{"formula": "Co0.699Ni0.301 (for Ni, 1321 to 1519 K)", "source": "measured", "activation energy of diffusion [kcal/mol]": 64.8}
{"formula": "H2O (ice, self-diffusion, for H2O)", "source": "measured", "activation energy of diffusion [kcal/mol]": 14}
{"formula": "Li (polycrystal, for Zn, 330 to 446 K)", "source": "measured", "activation energy of diffusion [kcal/mol]": 12.98}
{"formula": "Sm2O3 (self-diffusion, 99.9% pure, for O)", "source": "measured", "activation energy of diffusion [kcal/mol]": 23.5}
{"formula": "Cu (for Cd)", "source": "measured", "activation energy of diffusion [kcal/mol]": 45.7}
{"formula": "Mg2SiO4 (olivine, Fe-Mg interdiffusion, above 1125 C, extrapolated to pure forsterite, pO2 1e-12 atm, for Fe, along c)", "source": "measured", "activation energy of diffusion [kcal/mol]": 62}
{"formula": "Fe (Fm-3m, γ, at 1.0 wt% C, steels with minor impurities, for C, 1023 to 1523 K)", "source": "measured", "activation energy of diffusion [kcal/mol]": 33}
{"formula": "Mg2SiO4 (forsterite, Fe-Mg interdiffusion, high-temperature regime, for Fe, along a, 1398 to 1473 K)", "source": "measured", "activation energy of diffusion [kcal/mol]": 67.6}
{"formula": "Ni0.92Mo0.08 (polycrystal, for Ni, 1273 to 1673 K)", "source": "measured", "activation energy of diffusion [kcal/mol]": 56.4}
{"formula": "Cu (for Zn)", "source": "measured", "activation energy of diffusion [kcal/mol]": 43.9}
{"formula": "Ti (polycrystal, β, low-energy term of two-exponential fit, for Mn, 1203 to 1923 K)", "source": "measured", "activation energy of diffusion [kcal/mol]": 34.3}
{"formula": "SiO2 (amorphous, diffusion of water molecules in thermal oxide, for H2O)", "source": "measured", "activation energy of diffusion [kcal/mol]": 18}
{"formula": "Ge (for Cd, 1023 to 1223 K)", "source": "measured", "activation energy of diffusion [kcal/mol]": 102}
{"formula": "KAlSi3O8 (orthoclase, Or94 composition, for Na, 773 to 1073 K)", "source": "measured", "activation energy of diffusion [kcal/mol]": 53}
{"formula": "Fe0.8155Cr0.1845 (for Cr, 1173 to 1673 K)", "source": "measured", "activation energy of diffusion [kcal/mol]": 52.5}
{"formula": "Fe0.6Pd0.4 (polycrystal, for Pd, 1373 to 1523 K)", "source": "measured", "activation energy of diffusion [kcal/mol]": 64.7}